Laboratory data

| formula | Pockels coefficient [pm/V], measured |
|---|---|
| KNbO3 (at 632.8 nm, r333 (r33), clamped) | 34.4 |
| BaTiO3 (at 546 nm, tetragonal, effective rc = r33-(no/ne)^3 r13, unclamped) | 108 |
| Ba0.25Sr0.75Nb2O6 (at 632.8 nm, effective (ne/no)^3 r33 - r13, DC field) | 1380 |
| Bi12TiO20 (at 600 nm, r41) | 5.2 |
| ZnS (wurtzite, r13) | 0.9 |
| LiTaO3 (R3c, r13) | 7 |
| CdTe (F-43m, at 10600 nm, zincblende, r41, unclamped) | 6.8 |
| LiTaO3 (r33, clamped) | 35.8 |
| Sr0.75Ba0.25Nb2O6 (tungsten bronze, r33, approximate) | 1400 |
| LiNbO3 (at 1150 nm, r13) | 7 |
| CdTe (at 3390 nm) | 6.8 |
| KH2PO4 (at 633 nm, tetragonal (-42m), r63) | 11 |
| LiNbO3 (at 500 nm, r42) | 30 |
| Ba2NaNb5O15 (orthorhombic, r13) | 15 |
| CdTe (at 27950 nm, cubic, point group -43m, r41) | 5.04 |
| HgS (at 633 nm, trigonal (class 32), r11, clamped) | 3.1 |
| CsTiOAsO4 (at 632.8 nm, r23, unclamped, 298 K) | 18.5 |
| KH2PO4 (at 546 nm, paraelectric, r41, unclamped, 298 K) | 8.77 |
| LiNbO3 (r22) | 7 |
| Sr0.5Ba0.5Nb2O6 (at 633 nm, tungsten bronze, effective rc = r33-(no/ne)^3 r13, clamped) | 90 |
| CdS (r33) | 2.4 |
| PbTiO3 (at 633 nm, tetragonal, r33, clamped) | 5.9 |
| Pb(Zn0.3333Nb0.6667)0.88Ti0.12O3 (tetragonal 4mm, r51) | 462 |
| RbH2AsO4 (at 546 nm, r63, unclamped, 298 K) | 13 |